Reported measurements

In2Si2O7 by measurement -> unit cell a = 6.624 Å, b = 8.596 Å, c = 4.702 Å
MnAs0.9P0.1 (powder, MnP type, 119 K) by measurement -> unit cell a = 3.475 Å, b = 6.143 Å, c = 5.539 Å
CuMnSb (F-43m, C1_b half-Heusler, 298 K) by measurement -> unit cell a = 6.095 Å
AuNa2 (I4/mcm, CuAl2 type) by measurement -> unit cell a = 7.417 Å, c = 5.522 Å
CdS (F-43m, zincblende, 300 K) by measurement -> unit cell a = 5.83 Å
(SnS)6(InS2)4 by measurement -> unit cell a = 11.643 Å, b = 3.784 Å, c = 12.628 Å
Co (Fm-3m, ccp, average of several determinations, 298 K) by measurement -> unit cell a = 3.545 Å
NaFePO4F (orthorhombic) by measurement -> unit cell c = 11.366 Å